When AlSb (F-43m, sphalerite, from elastic constants, 300 K) is measured, the bulk modulus is 59.3 GPa.
Researchers measured CsBr (Pm-3m, CsCl structure, isothermal, 300 K) and found that its bulk modulus is 14.21 GPa.
When SnO2 (P42/mnm, cassiterite) is measured, the bulk modulus is 205 GPa.
When MgSiO3 (perovskite, adiabatic) is measured, the bulk modulus is 266 GPa.
Researchers measured InP (F-43m, zincblende) and found that its bulk modulus is 71.1 GPa.
Researchers measured CaF2 (isothermal) and found that its bulk modulus is 86.3 GPa.
When Se (isothermal, crystalline, 298 K) is measured, the bulk modulus is 7.9 GPa.
Researchers measured Pt60Ni15P25 (amorphous, metallic glass, derived from measured elastic constants, 298 K) and found that its bulk modulus is 202 GPa.
Researchers measured CaMgSi2O6 (diopside, adiabatic, Hill average from single-crystal constants, 298 K) and found that its bulk modulus is 112.93 GPa.
When Zn2Si2O6 (P21/c, high-pressure P21/c clinopyroxene, high-pressure phase, K0 referred to zero pressure) is measured, the bulk modulus is 68 GPa.
When MnO (manganosite, 298 K) is measured, the bulk modulus is 164.5 GPa.
Researchers measured NaBr (from single-crystal elastic constants, 80 K) and found that its bulk modulus is 22.1 GPa.